Measured properties

By experiment, one obtains for CuBr (ZnS structure) an electronic permittivity of 3.7.

Measurements on ZnO (298 K) yield an electronic permittivity of 4.

Measurements on BN (hexagonal, in the basal plane, 300 K) yield an electronic permittivity of 5.

Measurements on GaAs (F-43m, zincblende, 300 K) yield an electronic permittivity of 11.

By experiment, one obtains for GaAs (from oscillator fit to reflectivity) an electronic permittivity of 11.

Measurements on Hg(CNO)2 (fulminate) yield an electronic permittivity of 2.4.

By experiment, one obtains for C (Fd-3m, diamond, square of refractive index) an electronic permittivity of 5.7.

By experiment, one obtains for CdTe (F-43m, sphalerite) an electronic permittivity of 7.6.

By experiment, one obtains for LaB6 (polycrystal, bound-electron part, from ε' versus squared wavelength) an electronic permittivity of 12.

Measurements on CsCl (Pm-3m, CsCl type) yield an electronic permittivity of 2.7.

Measurements on Pb0.83Sn0.17Te (1e+20 carriers per cm³, p-type, 77 K) yield an electronic permittivity of 35.

By experiment, one obtains for Ge (Fd-3m, at 2500 nm, diamond, at 2.5 um, not long-wavelength limit, 290 K) an electronic permittivity of 16.

Measurements on BP (F-43m, zinc-blende) yield an electronic permittivity of 8.2.

By experiment, one obtains for AgBr (square of refractive index, labelled sodium D line) an electronic permittivity of 5.

Measurements on CuGaS2 (298 K) yield an electronic permittivity of 6.2.

By experiment, one obtains for Si an electronic permittivity of 12.

Measurements on CuGaS2 (along c) yield an electronic permittivity of 6.1.

By experiment, one obtains for NaI (290 K) an electronic permittivity of 3.

By experiment, one obtains for InAs (5.3e+18 carriers per cm³, n-type, from zero-field plasma reflection) an electronic permittivity of 13.

Measurements on ZnS (F-43m, polycrystal, zincblende, CVD multispectral grade, high-frequency limit) yield an electronic permittivity of 5.1.

Measurements on CdTe (F-43m, zincblende) yield an electronic permittivity of 7.2.

By experiment, one obtains for Y2O3 (square of refractive index) an electronic permittivity of 3.7.

Measurements on MnS (α) yield an electronic permittivity of 6.2.

Measurements on GaSe (P-6m2, ε, near 1 um, in the basal plane, 298 K) yield an electronic permittivity of 7.3.

Measurements on GaN (along c, 300 K) yield an electronic permittivity of 5.8.

Measurements on EuS yield an electronic permittivity of 5.

By experiment, one obtains for HfS2 (in the basal plane) an electronic permittivity of 6.2.

Measurements on Si (Fd-3m, diamond, 300 K) yield an electronic permittivity of 12.

Measurements on CdGeP2 (I-42d, chalcopyrite, along c) yield an electronic permittivity of 10.

By experiment, one obtains for Mg(OH)2 (P-3m1, brucite, square of measured refractive index, along c) an electronic permittivity of 2.5.

By experiment, one obtains for CdS (P63mc, wurtzite, 298 K) an electronic permittivity of 5.2.

Measurements on Xe (solid) yield an electronic permittivity of 2.